[experimental] Ca6(Cr(OH)6)2(SO4)3(H2O)26 (P63/mmc, bentorite): unit cell = a = 22.35 Å, c = 21.41 Å